Values from experiment

Al (crystalline element) by measurement -> superconducting temperature 1.2 K
In by measurement -> superconducting temperature 3.4 K